Measured properties

formula	effective paramagnetic moment (experimental) [μB]
PCl4CrOCl4 (for Cr, 298 K)	1.91
CrCl3 (hexagonal, for Cr)	3.69
TiCl2 (P-3m1, CdI2 type, approximate, room temperature value, for Ti, 298 K)	1.1
SmRh4B4 (CeCo4B4 type, for Sm)	0.63
Nd (for Nd)	3.71
Ce2(SO4)3(H2O)8 (for Ce, 298 K)	2.37
Pr0.9Co4Sb10.2Sn1.8 (Im-3, filled skutterudite, for Pr, 100 to 200 K)	3.43
NiTiO3 (R-3, ilmenite, for Ni)	3.16